When CeFe2Al9.7Si0.3 (Cmcm, polycrystal, YbFe2Al10 type, modified Curie-Weiss fit above 100 K; small CeAl0.9Si1.1 impurity, for Ce) is measured, the effective paramagnetic moment is 2.1 μB.
When EuRh2Ge2 (for Eu) is measured, the effective paramagnetic moment is 7.9 μB.
When K4Mn(CN)6(H2O)3 (low-spin Mn(II), for Mn) is measured, the effective paramagnetic moment is 2.2 μB.
When Dy2Co3Si5 (for Dy) is measured, the effective paramagnetic moment is 11 μB.
When Cu0.9872Mn0.0128 (annealed, quenched-melt ingot, for Mn) is measured, the effective paramagnetic moment is 5.2 μB.
Researchers measured VO2 (monoclinic, V(IV) spins paired in V-V dimers, for V) and found that its effective paramagnetic moment is 0.4 μB.
Researchers measured MnSb (P63/mmc, NiAs type, for Mn) and found that its effective paramagnetic moment is 4.1 μB.
Researchers measured CaMn2O4 (Pbcm, orthorhombic, for Mn) and found that its effective paramagnetic moment is 4.7 μB.